Laboratory data

GaSb (direct, at the zone centre) by measurement -> band gap 0.81 eV